Task: give the experimental result for CdS.
Answer: pressure slope of the gap 45 meV/GPa

Task: give the experimental result for KI (Fm-3m, NaCl structure, from shift of lowest exciton absorption peak, up to 3 kbar, UV absorption under pressure).
Answer: pressure slope of the gap 171 meV/GPa